Laboratory data

## CaSO4(H2O)2 (gypsum, 298 K)
Measured results
elastic constant C15: -11 GPa